Reported measurements

Researchers measured InAs (F-43m, sphalerite (B3), for In-As) and found that its bond length is 2.623 Å. Researchers measured (PNCl2)4 (P42/n, metastable tetragonal, Cl2 site, for P-Cl) and found that its bond length is 1.993 Å. When P (black phosphorus, bond between top and bottom atoms of a layer, for P-P) is measured, the bond length is 2.244 Å. Researchers measured CoF2 (P42/mnm, rutile, mean over the MX6 octahedron, for Co-F) and found that its bond length is 2.04 Å. Researchers measured CrF2 (distorted rutile type, four short bonds of distorted octahedron, for Cr-F) and found that its bond length is 2 Å. When MoO2 (monoclinic distorted rutile, shorter of two alternating metal-metal distances along chain, for Mo-Mo) is measured, the bond length is 2.51 Å. Researchers measured SrTiO3 (Pm-3m, cubic perovskite, for Ti-O) and found that its bond length is 1.953 Å. Researchers measured In4Se3 (orthorhombic, for In-In) and found that its bond length is 2.77 Å. Researchers measured Fe80B20 (amorphous, mean pair distance in metallic glass, for B-Fe) and found that its bond length is 2.14 Å. When Tl2Mo6Se6 (P63/m, Tl2Mo6Se6 type, shortest of the cation-chalcogen distances, for Tl-Se) is measured, the bond length is 3.4 Å. Researchers measured Zn2P2O7 (β, mean over all PO4 tetrahedra, for P-O) and found that its bond length is 1.56 Å. When Pu6Co (I4/mcm, U6Mn type, for Co-Co) is measured, the bond length is 2.66 Å. Researchers measured MoTe2 (P21/m, high-temperature monoclinic, within zigzag metal chain, for Mo-Mo) and found that its bond length is 2.9 Å. Researchers measured Tl (for Tl-Tl) and found that its bond length is 3.4 Å. Researchers measured Ag3CuS2 (jalpaite, longer of two Ag-S bonds, for Ag-S) and found that its bond length is 2.57 Å. When FeSiO3 (ferrosilite, mean of 6 bonds, M2 site, for Fe-O) is measured, the bond length is 2.24 Å.